- Ba2LuRuO6 (double perovskite): Néel temperature (measured) 35 K
- MnBi2Te4 (at 500 and 1000 Oe, out-of-plane field): Néel temperature (measured) 24 K
- Gd0.5Er0.5Cr0.9Mn0.1O3 (Cr sublattice ordering, canted antiferromagnet, 100 Oe): Néel temperature (measured) 133 K
- Fe0.67Al0.33: Néel temperature (measured) 100 K
- CeB6 (CsCl-type cubic, zero field): Néel temperature (measured) 2.2 K
- Ca2LuRuO6 (double perovskite): Néel temperature (measured) 14 K
- ErFeO3 (Fe sublattice ordering): Néel temperature (measured) 620 K
- LaCu3Cr4O12 (quadruple perovskite, coincides with Cu-Cr charge transfer): Néel temperature (measured) 220 K
- MnCl2(H2O)2 (three-dimensional ordering of chain compound): Néel temperature (measured) 6.9 K
- UN: Néel temperature (measured) 50 K
- UAs0.65Se0.35: Néel temperature (measured) 132 K
- RbFeCl3(H2O)2 (3D ordering of antiferromagnetic chain compound): Néel temperature (measured) 12 K